Measurements on UPb3 (Pm-3m, powder, L12) yield a unit cell of a = 4.792 Å. By experiment, one obtains for ZrBr3 (β-TiCl3 type) a unit cell of a = 6.75 Å, c = 6.32 Å. By experiment, one obtains for (NH4)2Si(S2O7)3 (trigonal) a unit cell of a = 9.562 Å, c = 11.169 Å. By experiment, one obtains for Pt(SN)4 a unit cell of a = 8.57 Å, b = 7.69 Å, c = 11.14 Å. Measurements on Y3Al5O12 (Ia-3d, garnet) yield a unit cell of a = 12.02 Å. Measurements on Cu5FeS4 (metastable bornite (cubic), 298 K) yield a unit cell of a = 10.94 Å. By experiment, one obtains for YB12 (Fm-3m, UB12 type) a unit cell of a = 7.501 Å. By experiment, one obtains for FeAl(PO4)(OH)2(H2O) (childrenite) a unit cell of a = 10.395 Å, b = 13.394 Å, c = 6.918 Å. Measurements on Ni(IO3)2(H2O)4 yield a unit cell of a = 8.532 Å, b = 6.562 Å, c = 8.268 Å. Measurements on TaSe2 (P63/mmc, 4H(b)) yield a unit cell of a = 3.46 Å, c = 25.18 Å. By experiment, one obtains for Ca2MgSi2O7 (akermanite, 298 K) a unit cell of c = 5.01 Å. Measurements on Sc (P63/mmc, hcp) yield a unit cell of a = 3.309 Å, c = 5.256 Å. Measurements on SrMgP2O7 (form I, alpha-Ca2P2O7 type) yield a unit cell of a = 5.309 Å, b = 8.299 Å, c = 12.68 Å. By experiment, one obtains for Cu2ZnSnS4 (F-43m, film, sphalerite, cubic sphalerite subcell, spray pyrolysis) a unit cell of a = 5.36 Å. Measurements on Co3Al3.1Si3.9 (Im-3m, Ge7Ir3 type) yield a unit cell of a = 8.115 Å. Measurements on Cu3TlSe2 (Ag3CsS2 type) yield a unit cell of a = 15.213 Å, c = 8.394 Å. Measurements on LaMg0.5Ru0.5O3 (perovskite, pseudocubic subcell, cube root of volume per formula unit) yield a unit cell of a = 3.955 Å. By experiment, one obtains for SrMo0.5Ni0.5O3 (tetragonal perovskite, cell of 1 formula unit) a unit cell of a = 3.924 Å, c = 3.947 Å. By experiment, one obtains for CdCO3 (R-3c, calcite type) a unit cell of a = 4.923 Å, c = 16.287 Å. Measurements on Ho(OH)2Cl (1s monoclinic) yield a unit cell of c = 6.603 Å. By experiment, one obtains for Al72.2Ni10Co17.8 (decagonal quasicrystal, basic Co-rich, period along tenfold axis, rounded, along c) a unit cell of c = 8 Å. By experiment, one obtains for BaTiO3 (tetragonal) a unit cell of a = 3.993 Å, c = 4.035 Å. By experiment, one obtains for Ni3Sn4 (powder, Ni3Sn4 type) a unit cell of a = 12.444 Å. Measurements on Pr (P63/mmc, dhcp, along c) yield a unit cell of c = 11.832 Å. By experiment, one obtains for Mg(OH)2 (P-3m1, brucite) a unit cell of a = 3.13 Å, c = 4.74 Å. By experiment, one obtains for MgAl2O4 a unit cell of a = 8.08 Å. Measurements on PuAl2 (Fd-3m, Cu2Mg type) yield a unit cell of a = 7.831 Å. By experiment, one obtains for ZrMnNi (Fd-3m, C15, nominal composition, C14 and C15 coexist) a unit cell of a = 7.058 Å. Measurements on Hg (R-3m, A10, rhombohedral, 5 K) yield a unit cell of a = 3.457 Å, c = 6.664 Å. Measurements on Ca(H2O)3Al2Si3O10 (scolecite) yield a unit cell of a = 18.508 Å, b = 18.981 Å, c = 6.527 Å. By experiment, one obtains for Cu(UO2)2(PO4)2(H2O)8 (P4/n, metatorbernite, Z = 1 cell) a unit cell of a = 6.96 Å, c = 8.62 Å. By experiment, one obtains for Na2Ge2Se5 (orthorhombic, first modification) a unit cell of c = 11.007 Å.